According to lab measurements, La0.75Zn0.25FeO3 (orthorhombic perovskite, Fe-O1 bond, for Fe-O) has a bond length of 2.0077 Å. In the laboratory, HgS (F-43m, zinc blende, for Hg-S) shows a bond length of 2.53 Å. In the laboratory, Ni(OH)2 (crystalline, for Ni-O) shows a bond length of 2.06 Å. According to lab measurements, Co(OH)2 (CdX2 type (layered), for Co-O) has a bond length of 2.1 Å. In the laboratory, Ca3Al2Si3O12 (Ia-3d, garnet, tetrahedral Z site, for Si-O) shows a bond length of 1.645 Å. In the laboratory, Ca2PO4Cl (Pbcm, average, Ca on Cs site, for Ca-O) shows a bond length of 2.5 Å. According to lab measurements, HfS3 (P21/m, ZrSe3 type, variant A, for S-S) has a bond length of 2.1 Å. In the laboratory, Gd (hexagonal, to closest atom out of basal plane, for Gd-Gd) shows a bond length of 3.58 Å. According to lab measurements, CeNiSi2 (Cmcm, CeNiSi2 type, for Ce-Ni) has a bond length of 3.167 Å. According to lab measurements, Mg8.42Fe0.56(SiO4)4F1.04(OH)0.93 (P21/c, clinohumite, mean over Si1 tetrahedron, for Si-O) has a bond length of 1.626 Å. In the laboratory, NaBH4 (powder, tetragonal, deuterated sample, NaBD4, for B-D, 10 K) shows a bond length of 1.22 Å. In the laboratory, HfTe5 (Cmcm, Te pair within trigonal prism, for Te-Te) shows a bond length of 2.763 Å. According to lab measurements, FeP4 (P21/c, monoclinic, average, P atoms with three P neighbours, for P-P) has a bond length of 2.239 Å. In the laboratory, Cs6Mo24S26 (R-3, within Mo(2) triangle, for Mo-Mo) shows a bond length of 2.67 Å. In the laboratory, Tl (α, hP2, for Tl-Tl, 298 K) shows a bond length of 3.408 Å. In the laboratory, Ce6O4(OH)4(SO4)6 (I4/m, mean distance, for Ce-O) shows a bond length of 2.33 Å. According to lab measurements, CoO (for Co-O) has a bond length of 2.134 Å. According to lab measurements, Ti2AlC (P63/mmc, H-phase (Cr2AlC type), for Ti-Al) has a bond length of 2.85 Å. According to lab measurements, Mn2NiGa (F-43m, cubic parent phase, Hg2CuTi type, for Mn-Mn) has a bond length of 2.5579 Å. In the laboratory, GaP (tetrahedrally coordinated structure, for Ga-P) shows a bond length of 2.35 Å. In the laboratory, Li2WO4 (mean over LiO4 tetrahedron, first Li site, for Li-O) shows a bond length of 1.89 Å. According to lab measurements, Pb2Sr2CeCu3O8 (Cmmm, powder, for Ce-O) has a bond length of 2.4857 Å. In the laboratory, ThS (for Th-S) shows a bond length of 2.83 Å. According to lab measurements, Pt20Pu31 (I4/mcm, average over sites, for Pt-Pt) has a bond length of 3.15 Å.